Reported measurements

When GaAs (Ga + 1% Zn source, surface concentration 4-5e18 cm-3, for Zn, 1173 to 1273 K) is measured, the activation energy of diffusion is 1.4 eV.
When Ge (self-diffusion, for Ge) is measured, the activation energy of diffusion is 3.09 eV.
When GaSb (paired with D0 1.0e-6 m2/s, for Sn) is measured, the activation energy of diffusion is 1.6 eV.
When Ag (Fm-3m, fcc, for Ag) is measured, the activation energy of diffusion is 1.76 eV.